Values from experiment

Al2O3 (ceramic, >99% alumina, 873 K) by measurement -> Young's modulus 343 GPa
TaC by measurement -> Young's modulus 540 GPa
Ru (hcp) by measurement -> Young's modulus 420 GPa
Al by measurement -> Young's modulus 69 GPa
Rh by measurement -> Young's modulus 380 GPa
Cu (polycrystal, polycrystalline average) by measurement -> Young's modulus 130 GPa
Ni (approximate, depends on sample preparation) by measurement -> Young's modulus 207 GPa
Ta (Im-3m, bcc) by measurement -> Young's modulus 196 GPa
Sm0.75Y0.25S (from cubic elastic compliance, 1/s11, along [100]) by measurement -> Young's modulus 56 GPa
NbN (film, mixed fcc and hcp NbN phases, 298 K) by measurement -> Young's modulus 326 GPa
NiBe (Pm-3m, B2) by measurement -> Young's modulus 186 GPa
Cu (along [100]) by measurement -> Young's modulus 67 GPa
Mg2Al4Si5O18 (ceramic, cordierite, technical ceramic, typical grade, 298 K) by measurement -> Young's modulus 110 GPa
SrY2O4 (Pnma, polycrystal, 98.8% dense, 298 K) by measurement -> Young's modulus 162 GPa
BeO (whisker, 298 K) by measurement -> Young's modulus 352 GPa
Ru (P63/mmc, hcp) by measurement -> Young's modulus 413 GPa
Ti3Al (close-packed hexagonal) by measurement -> Young's modulus 144 GPa
B13C2 by measurement -> Young's modulus 480 GPa
Zr60Al20Ni20 (amorphous, bulk metallic glass) by measurement -> Young's modulus 78 GPa
SiO2 (quartz) by measurement -> Young's modulus 83 GPa
Fe by measurement -> Young's modulus 198 GPa
Pb0.47Sn0.53Te (Fm-3m, NaCl type, along [100], 298 K) by measurement -> Young's modulus 114 GPa
SiO2 (quartz) by measurement -> Young's modulus 95 GPa
Al2O3 (ceramic, 99.8% alumina, average of commercial grades) by measurement -> Young's modulus 386 GPa